Experiment gives CaH2 (298 K) a standard entropy of 41.4 J/(mol K).
Experiment gives CsHF2 (298 K) a standard entropy of 135 J/(mol K).
Experiment gives GeS2 (orthorhombic, 298 K) a standard entropy of 87.4 J/(mol K).
Experiment gives Pr2O3 (hexagonal, 298 K) a standard entropy of 155.6 J/(mol K).